EuCrO3 (orthorhombic) was studied experimentally, and its unit cell equals c = 7.625 Å. As measured, Ag2SO3 is found to have a unit cell of a = 4.65 Å, c = 11.173 Å. CoO (powder, cubic, crystallite size 47.3 nm, 298 K) was studied experimentally, and its unit cell equals a = 4.261 Å. InNMn3 (cubic, 298 K) was studied experimentally, and its unit cell equals a = 4.021 Å. Ti (α, hcp) was studied experimentally, and its unit cell equals c = 4.67 Å. As measured, Hg3In2Te6 (F-43m, sphalerite type) is found to have a unit cell of a = 6.28 Å. As measured, Na6ClF(SO4)2 (powder, sulfohalite) is found to have a unit cell of a = 10.1 Å. As measured, ZrS2 is found to have a unit cell of c = 5.83 Å. Sn (Fd-3m, grey, A4, phase stable below 13.2 C) was studied experimentally, and its unit cell equals a = 6.489 Å. Nd3B2N4 (orthorhombic) was studied experimentally, and its unit cell equals a = 3.52 Å. As measured, MnCl2 (R-3m, powder, rhombohedral, hexagonal axes, 298 K) is found to have a unit cell of a = 3.69 Å, c = 17.461 Å. As measured, Te(OH)6 (powder, monoclinic) is found to have a unit cell of a = 6.494 Å, b = 9.318 Å, c = 8.333 Å. As measured, Tl0.3MoO3 (blue bronze) is found to have a unit cell of b = 7.567 Å. BaAl2Si3O10(H2O)4 (edingtonite) was studied experimentally, and its unit cell equals a = 9.6 Å, b = 9.7 Å, c = 6.5 Å. K2CsC60 (polycrystal) was studied experimentally, and its unit cell equals a = 14.292 Å. As measured, Pr2Si2O7 (P41, A-type (α-Ca2P2O7)) is found to have a unit cell of a = 6.766 Å, c = 24.608 Å. Mn3B7O13Cl (chambersite) was studied experimentally, and its unit cell equals a = 8.68 Å, b = 8.68 Å, c = 12.26 Å. Ni2Si (θ, hexagonal, high-temperature) was studied experimentally, and its unit cell equals a = 3.797 Å, c = 4.893 Å. AuBe (cP8) was studied experimentally, and its unit cell equals a = 4.67 Å. Y (hex) was studied experimentally, and its unit cell equals a = 3.65 Å. As measured, TlSb5S8 (parapierrotite, synthetic) is found to have a unit cell of a = 8.1 Å, b = 19.42 Å, c = 9.06 Å. NiTa2O6 (P42/mnm, tetragonal, FeTa2O6 type) was studied experimentally, and its unit cell equals a = 4.71 Å, c = 9.12 Å. IrBiS (pyrite type, ordered, 298 K) was studied experimentally, and its unit cell equals a = 6.143 Å. As measured, Ca2P4O12 (cyclotetraphosphate, triclinic) is found to have a unit cell of a = 8.02 Å, b = 10.42 Å, c = 7.2 Å. W (complex cubic) was studied experimentally, and its unit cell equals a = 5.04 Å. As measured, Yb(PO3)3 is found to have a unit cell of a = 11.219 Å, b = 19.983 Å, c = 9.999 Å. Cs2PbCu(NO2)6 (Fm-3, α, 420 K) was studied experimentally, and its unit cell equals a = 10.97 Å. As measured, (NH4)2IrCl6 (Fm-3m, K2PtCl6 type) is found to have a unit cell of a = 9.87 Å. As measured, Al4Cr (ε′, orthorhombic Pbnm) is found to have a unit cell of a = 34.6 Å, b = 20 Å, c = 12.6 Å. YBa2Cu3O6.51 (orthorhombic II) was studied experimentally, and its unit cell equals a = 3.838 Å, b = 3.877 Å, c = 11.736 Å. TaSe2 (P63mc, 4Hc) was studied experimentally, and its unit cell equals c = 25.501 Å. Be3P2 (anti-Mn2O3 type) was studied experimentally, and its unit cell equals a = 10.17 Å.